formula	unit cell (experimental)
Ca0.5Sr0.5F2 (298 K)	a = 5.637 Å
PdZr2 (I4/mmm, C11b)	a = 3.313 Å, c = 10.916 Å
Zn0.6Cu0.4Cr0.5Gd0.04Fe1.46O4 (Fd-3m, powder, cubic spinel)	a = 8.391 Å
ZnEuGeS4 (orthorhombic)	a = 12.234 Å, b = 20.398 Å, c = 20.682 Å
(Al2O3)11(H2O)3 (P63/mmc, alkali-free β-alumina)	a = 5.6 Å, c = 22.702 Å
Cs3Sc2Cl9 (R-3c, powder, Cs3Tl2Cl9 type)	a = 12.704 Å, c = 18.109 Å
Yb (P63/mmc, α (hcp), low-temperature phase, below -3 C)	a = 3.88 Å, c = 6.386 Å
RhSn2 (Ce type, below 500 C form)	a = 6.32 Å, c = 11.97 Å
PbFBr (tetragonal)	a = 4.188 Å, c = 7.605 Å
RuS2Cl7 (orthorhombic)	a = 8.75 Å, b = 10.83 Å, c = 12.41 Å
MnSiO3 (rhodonite)	c = 6.75 Å
Bi2PbTe2S2 (P-3m1, aleksite)	a = 4.238 Å, c = 79.76 Å
Ca3Li0.27Nb1.77Ga2.96O12 (Ia-3d, garnet, composition is that of the melt)	a = 12.541 Å
KRuO4 (I41/a, scheelite type)	a = 5.609 Å, c = 12.991 Å
Bi3Sr (Pm-3m, L1_2)	a = 5.042 Å
Al0.3Fe1.7O3 (R-3c, D5_1)	a = 4.99 Å, c = 13.64 Å